Experiments find that Nb2C (β, hexagonal) has a unit cell of a = 3.12 Å. Experiments find that W2N (P-3, film, δ_H^II) has a unit cell of a = 2.89 Å, c = 22.85 Å. Experiments find that InLiTe2 (I-42d, chalcopyrite) has a unit cell of a = 6.4 Å, c = 12.46 Å. Experiment gives Ba10Fe8Pt2Cl2O25 (P63/mmc, 10H) a unit cell of a = 5.8 Å, c = 25 Å.